In the laboratory, Nd(OH)3 (hexagonal) shows a unit cell of a = 6.42 Å.
According to lab measurements, OsAs2 (loellingite) has a unit cell of c = 3.013 Å.
According to lab measurements, Mg(UO2)2Si2O7(H2O)6 (sklodowskite) has a unit cell of a = 16.74 Å, b = 7.01 Å, c = 6.59 Å.
In the laboratory, Rb (Im-3m, bcc, A2, 100 K) shows a unit cell of a = 5.62 Å.
According to lab measurements, Pu (γ, above 215 C) has a unit cell of a = 3.159 Å, b = 5.768 Å, c = 10.162 Å.
According to lab measurements, NH4Br (Fm-3m, β, NaCl type) has a unit cell of a = 6.91 Å.
In the laboratory, Ag0.84Nd3GeS7 (hexagonal, along c) shows a unit cell of c = 5.769 Å.
According to lab measurements, Hf3N2 (R-3m, powder, ε) has a unit cell of a = 3.206 Å, c = 23.26 Å.
In the laboratory, Co2Cr0.6Fe0.4Al (Fm-3m, polycrystal, L2_1, annealed 1100 K, 24 h) shows a unit cell of a = 5.737 Å.
In the laboratory, RbTlO2 (R-3m, α-NaFeO2 type) shows a unit cell of a = 3.46 Å, c = 19.1 Å.
According to lab measurements, La2CuO4 (orthorhombic) has a unit cell of a = 5.336 Å, b = 5.421 Å, c = 13.16 Å.
According to lab measurements, YTiO3 (orthorhombic perovskite) has a unit cell of a = 5.341 Å, b = 5.686 Å, c = 7.621 Å.